Values from experiment

composition, source, volume thermal expansion coefficient [10⁻⁶/K]
MgAl2O4, measured, 21
"MgMnSiO4 (Pnma, olivine, 293 to 1273 K)", measured, 35.2
"SiO2 (P42/mnm, stishovite, 300 K)", measured, 16.4
Cu (240 K), measured, 47.7
"NaCrSi2O6 (C2/c, ureyite, 297 to 873 K)", measured, 20.4
"NaBr (Fm-3m, NaCl type, 303 to 348 K)", measured, 129
"TaVO5 (Pnma, orthorhombic, above 873 K)", measured, -21.9
K, measured, 252
Zn (273 to 373 K), measured, 89.28
"NaAlSi2O6 (C2/c, jadeite, zero-pressure value from P-V-T fit, K' fixed at 4, 300 to 1700 K)", measured, 26
Sc2O3, measured, 27
"MgAl2O4 (spinel, 1073 K)", measured, 29
"(NH4)3PO4 (mean over range, 78 to 195 K)", measured, 220
"CaMg0.7Al0.6Si1.7O6 (C2/c, clinopyroxene, mean from room temperature)", measured, 27.8
"H2O (ice I, 193 to 213 K)", measured, 115
Pb (500 K), measured, 96